Values from experiment

Experiment gives TlI a density of 7.056 g/cm³.

Experiments find that MoB (tetragonal) has a density of 8.65 g/cm³.

Experiment gives Sb2S3 (amorphous, yellow-red amorphous powder) a density of 4.12 g/cm³.

Experiments find that SiO2 (quartz (amethyst), pale purple gem) has a density of 2.65 g/cm³.